Experimental results

Task: give the experimental result for Eu(OH)3 (at 589 nm, only one index listed).
Answer: refractive index 1.735

Q: What refractive index has been measured for MgF2 (n_infinity, electronic long-wavelength limit, in the basal plane)?
A: 1.3734.

Q: What refractive index has been measured for InN (900-1200 nm range)?
A: 2.9.

Q: What refractive index has been measured for C (Fd-3m, at 10000 nm, diamond)?
A: 2.381.

Task: give the experimental result for Na4Ca(SO4)3(H2O)2 (at 589 nm, middle principal value).
Answer: refractive index 1.494

Task: give the experimental result for NaAlSi3O8 (albite, average over directions, visible).
Answer: refractive index 1.529

Task: give the experimental result for NH4H2PO4 (at 1014 nm, least principal value).
Answer: refractive index 1.4689

Task: give the experimental result for CaSO4 (at 589 nm, intermediate modification between soluble and natural anhydrite, greatest principal value).
Answer: refractive index 1.595

Task: give the experimental result for Tl2Cu(SeO4)2(H2O)6 (at 589 nm, monoclinic, least principal value).
Answer: refractive index 1.6396

Task: give the experimental result for Pt(NH3)2Br2 (isomer with NH3 trans to Br, least principal value).
Answer: refractive index 1.832

Task: give the experimental result for LiTaO3 (at 1060 nm, along c, 293 K).
Answer: refractive index 2.1396

Task: give the experimental result for ZnCs2(SO4)2(H2O)6 (at 589 nm, least principal value, 298 K).
Answer: refractive index 1.5022

Task: give the experimental result for CaF2 (Fm-3m, at 5300 nm, fluorite).
Answer: refractive index 1.395

Task: give the experimental result for BP (extrapolated to infinite wavelength).
Answer: refractive index 2.78

Q: What refractive index has been measured for Rb2Fe(SO4)2(H2O)6 (at 687 nm, least principal value)?
A: 1.478.

Q: What refractive index has been measured for CaB3O4(OH)3(H2O) (at 589 nm, colemanite)?
A: 1.59.

Task: give the experimental result for Cs2Zn(SO4)2(H2O)6 (at 589 nm, greatest principal value).
Answer: refractive index 1.5095

Q: What refractive index has been measured for Mg0.13Fe0.87SiO3 (at 589 nm, clinoenstatite-clinoferrosilite clinopyroxene, synthetic, least principal value)?
A: 1.743.

Q: What refractive index has been measured for Sr0.6Ba0.4Nb2O6 (P4bm, at 514 nm, tetragonal tungsten bronze, in the basal plane)?
A: 2.36.

Q: What refractive index has been measured for KGeOPO4 (at 589 nm, least principal value)?
A: 1.6585.

Q: What refractive index has been measured for LiNbO3 (at 600 nm, along c)?
A: 2.2082.

Q: What refractive index has been measured for LiMnPO4 (at 589 nm, least principal value)?
A: 1.663.

Task: give the experimental result for (UO3)6(SO3)(H2O)16 (at 589 nm, uranopilite, greatest principal value).
Answer: refractive index 1.631

Task: give the experimental result for MnF2 (P42/mnm, at 589 nm, rutile, middle principal value).
Answer: refractive index 1.472